Laboratory data

- TiO2 (oP24): unit cell (lab-measured) a = 9.19 Å
- Fe2N (ξ, orthorhombic): unit cell (lab-measured) c = 4.422 Å
- CuIn5S4Se4 (F-43m, film, sphalerite, cubic sphalerite subcell, spray pyrolysis): unit cell (lab-measured) a = 5.7 Å
- BSr2Ca2Cu3O9 (tetragonal): unit cell (lab-measured) a = 3.821 Å, c = 13.854 Å
- UO2 (Fm-3m, fluorite): unit cell (lab-measured) a = 5.468 Å
- La (Fm-3m, powder, fcc, minority phase in V-Fe-Ti-Cr-La alloy, 5 at% La, 298 K): unit cell (lab-measured) a = 5.29 Å
- FeNi3 (Fm-3m, cubic): unit cell (lab-measured) a = 3.556 Å
- Bi2Te2Se (R-3m, tetradymite type): unit cell (lab-measured) c = 29.774 Å
- CeCoGe3 (I4mm, BaNiSn3 type): unit cell (lab-measured) c = 9.835 Å
- BeCl2(NH3)4 (orthorhombic cell): unit cell (lab-measured) a = 6.78 Å, b = 11.06 Å, c = 8.74 Å
- RbCuPdF5 (orthorhombic): unit cell (lab-measured) a = 6.269 Å, b = 7.199 Å, c = 10.763 Å
- CdTe (cubic): unit cell (lab-measured) a = 6.481 Å
- NaBH4 (F-43m, cubic F-43m, above 190 K): unit cell (lab-measured) a = 6.148 Å
- BaO (Fm-3m, powder, rock salt, 300 K): unit cell (lab-measured) a = 5.536 Å
- Sr7Fe6O16 (cubic): unit cell (lab-measured) a = 15.45 Å
- CuFeO2 (R-3m, delafossite): unit cell (lab-measured) a = 3.035 Å, c = 17.166 Å
- TiGe2 (TiSi2 type): unit cell (lab-measured) a = 8.577 Å, b = 5.02 Å, c = 8.846 Å
- Fe5Sn3 (P63/mmc, B8_2): unit cell (lab-measured) a = 4.217 Å, c = 5.245 Å
- KCaAl3Si3O12(H2O)5 (willhendersonite, triclinic cell, Terni (San Venanzo) sample): unit cell (lab-measured) a = 9.138 Å, b = 9.178 Å, c = 9.477 Å
- NaIn (NaTl type): unit cell (lab-measured) a = 7.312 Å
- TiAl (P4/mmm, γ, L1_0, at 50 at.% Al): unit cell (lab-measured) c = 4.062 Å
- CuAl6(PO4)4(OH)8(H2O)4 (turquoise): unit cell (lab-measured) a = 7.69 Å, b = 9.95 Å, c = 7.49 Å
- Ag5Hg8 (cubic): unit cell (lab-measured) a = 10.03 Å
- NdGaO3 (orthorhombic): unit cell (lab-measured) b = 5.49 Å, c = 7.73 Å